Experimental results

When InAs (approximate, 298 K) is measured, the electron mobility is 40000 cm²/(V s).